Reported measurements

[measured] Ga: electron–phonon coupling constant = 0.4